Reported measurements

## NiS (precipitated, second crystal form, 298 K)
Measured results
formation enthalpy: -74 kJ/mol

## PdCl2
Measured results
formation enthalpy: -172 kJ/mol

## Sn2Sb2Se5 (298 K)
Measured results
formation enthalpy: -339 kJ/mol

## Hg2I2 (298 K)
Measured results
formation enthalpy: -119 kJ/mol